Reported measurements

As measured, Ca2Mn3O2(PO4)3(H2O)3 (at 589 nm, greatest principal value) is found to have a refractive index of 1.8.
As measured, Al2OSiO4 (at 589 nm, andalusite, middle principal value) is found to have a refractive index of 1.6.
As measured, Ca4Al2O7(H2O)13 (at 589 nm, C4AH13, along c) is found to have a refractive index of 1.5.
CaF2 (at 10000 nm, cubic, 298 K) was studied experimentally, and its refractive index equals 1.3.
SiC (P63mc, 6H) was studied experimentally, and its refractive index equals 2.8.
Ni(NH3)4(SCN)2 (least principal value) was studied experimentally, and its refractive index equals 1.6.
As measured, Co3(AsO4)2(H2O)8 (C2/m, at 589 nm, erythrite, least principal value) is found to have a refractive index of 1.6.
Mn9(SiO4)4(OH)2 (at 589 nm, greatest principal value) was studied experimentally, and its refractive index equals 1.8.